{"formula": "Mg0.85Fe0.15SiO3 (orthopyroxene, displacement along [1-10], along [110])", "source": "lab-measured", "transverse speed of sound [km/s]": 4.27}
{"formula": "ZnO (piezoelectrically active shear mode, 300 K)", "source": "lab-measured", "transverse speed of sound [km/s]": 2.945}
{"formula": "LiBaF3 (cubic, Hill average of single-crystal elastic constants, 293 K)", "source": "lab-measured", "transverse speed of sound [km/s]": 2.956}
{"formula": "C (Fd-3m, diamond, derived from measured stiffness and density, along [100], 298 K)", "source": "lab-measured", "transverse speed of sound [km/s]": 12.8}
{"formula": "KCl (sylvite, isotropic polycrystal average)", "source": "lab-measured", "transverse speed of sound [km/s]": 2.18}